Measured properties

- KMgBr3(H2O)6 (at 589 nm, middle principal value): refractive index (measured) 1.535
- GaP (at 4000 nm, 298 K): refractive index (measured) 3.014
- NH4H2AsO4 (in the basal plane): refractive index (measured) 1.555
- CaLa2Si2O8 (at 589 nm, hexagonal, in the basal plane): refractive index (measured) 1.88